Laboratory data

Q: What defect level above the valence band has been measured for GaAs (acceptor, 0/-, Ga site, for Fe)?
A: 0.52 eV.

Q: What defect level above the valence band has been measured for Si (deep donor, for Fe-B complex)?
A: 0.1 eV.

Task: give the experimental result for Si (for vacancy).
Answer: defect level above the valence band 0.14 eV

Q: What defect level above the valence band has been measured for GaAs (acceptor, for Li)?
A: 0.044 eV.

Task: give the experimental result for Si (substitutional, donor, +/0 transition, thermal activation energy, for Cu).
Answer: defect level above the valence band 0.21 eV

Q: What defect level above the valence band has been measured for Si (donor, interstitial Fe, substitutional Ga, configuration 1, for Fe-Ga pair)?
A: 0.25 eV.

Q: What defect level above the valence band has been measured for Si (acceptor, one of two levels, for O)?
A: 0.41 eV.

Task: give the experimental result for Si (0/- transition, Pb centre at Si/SiO2 interface, for Si dangling bond).
Answer: defect level above the valence band 0.84 eV

Task: give the experimental result for Si (donor, metastable second-nearest-neighbour <100> configuration, for FeB pair).
Answer: defect level above the valence band 0.074 eV

Task: give the experimental result for GaN (carbon-related hole trap in MOCVD-grown GaN, exact defect (isolated C on N site or C-O complex) disputed, for C).
Answer: defect level above the valence band 0.86 eV

Q: What defect level above the valence band has been measured for GaN (acceptor, approximate, from broad emission band assuming conduction band to acceptor recombination, for Li, 2 K)?
A: 0.75 eV.

Task: give the experimental result for GaSb (acceptor, for Zn).
Answer: defect level above the valence band 0.037 eV

Q: What defect level above the valence band has been measured for Si (acceptor, deep level, for O)?
A: 0.41 eV.

Task: give the experimental result for Si (electron-irradiated p-type, optical threshold, tentative assignment, for interstitial-boron complex, second unstable configuration, 21 K).
Answer: defect level above the valence band 0.53 eV

Task: give the experimental result for GaAs (acceptor, irradiated n-type, for Ga vacancy).
Answer: defect level above the valence band 0.042 eV

Q: What defect level above the valence band has been measured for SiC (F-43m, 3C, donor, Si site, optical photoionization threshold, p-type, for V)?
A: 1.7 eV.